Reported measurements

[measured] Ga2O3 (SiO2 by ALD, with SiO2, SiO2's edge is higher): size of the conduction band offset = 2.9 eV
[measured] HfO2 (film, with Si, HfO2's edge is higher): size of the conduction band offset = 1.47 eV
[measured] InSb ((110) face, amorphous Ge on InSb(110), with Ge, Ge's edge is higher): size of the conduction band offset = 0.5 eV
[measured] LaScO3 (amorphous, film, with Si, LaScO3's edge is higher): size of the conduction band offset = 2 eV
[measured] Ge (approximate, non-degenerate Ge on non-degenerate GaAs, from heterojunction electrical characteristics, with GaAs): size of the conduction band offset = 0.15 eV
[measured] HfO2 (film, plasma-enhanced ALD film, with GaN, HfO2's edge is higher): size of the conduction band offset = 1 eV
[measured] CdS (spike-type offset, with Cu2ZnSnS4, CdS's edge is higher): size of the conduction band offset = 0.41 eV
[measured] AlSb (with InAs, AlSb's edge is higher, 300 K): size of the conduction band offset = 1.367 eV
[measured] CdS (film, chemical-bath CdS on three-stage co-evaporated film, Cu-deficient interface layer, nominal Ga fraction 0.2, with CuIn0.8Ga0.2Se2, CdS's edge is higher): size of the conduction band offset = 0.3 eV